{"formula": "UBe13", "source": "measured", "density [g/cm³]": 4.371}
{"formula": "SiO2 (amorphous, glass)", "source": "measured", "density [g/cm³]": 2.2}
{"formula": "TaF5", "source": "measured", "density [g/cm³]": 4.981}
{"formula": "NH4Ho(SO4)2(H2O)4 (298 K)", "source": "measured", "density [g/cm³]": 2.81}
{"formula": "MgCl2(H2O)6 (nucleated commercial product)", "source": "measured", "density [g/cm³]": 1.56}
{"formula": "CdO (fcc, 298 K)", "source": "measured", "density [g/cm³]": 8.15}
{"formula": "MnFe2O4 (Fd-3m, spinel)", "source": "measured", "density [g/cm³]": 5.03}
{"formula": "FeSO4(H2O)7 (P21/c, melanterite)", "source": "measured", "density [g/cm³]": 1.9}